Experimental results

formula & method & microindentation hardness [kgf/mm²] \\
\hline
Cr3Si (A15, 50 g load) & experiment & 1000 \\
CeB6 (120 g load) & experiment & 2350 \\
MgSiO3 (phase in steel inclusions) & experiment & 1000 \\
TiSi2 (orthorhombic, 100 g load) & experiment & 850 \\
ZrC (Fm-3m, NaCl type (B1)) & experiment & 2090 \\
TiSi (orthorhombic) & experiment & 1040 \\
NbN (50 g load, 293 K) & experiment & 1400 \\